Q: What band gap has been measured for Bi12SiO20 (powder, phase in a mixed-phase bismuth silicate powder)?
A: 2.81 eV.

Q: What band gap has been measured for HgGa2S4 (photoelectric measurements)?
A: 2.84 eV.